Laboratory data

HBO2 (298 K) by measurement -> standard entropy 11 cal/(mol K)
NH4ClO4 (solid, 298 K) by measurement -> standard entropy 44.02 cal/(mol K)
FeTe2 (frohbergite, 298 K) by measurement -> standard entropy 23.94 cal/(mol K)
CuGa2O4 (298 K) by measurement -> standard entropy 35 cal/(mol K)
PbCl2 (cotunnite, 298 K) by measurement -> standard entropy 32.5 cal/(mol K)
PbO (red, 298 K) by measurement -> standard entropy 16.2 cal/(mol K)
C (diamond, third-law, heat capacities fitted to a universal curve, 298 K) by measurement -> standard entropy 0.58 cal/(mol K)
BaTiO3 (298 K) by measurement -> standard entropy 25.32 cal/(mol K)